Reported measurements

Mg (at 488 nm) by measurement -> refractive index 0.28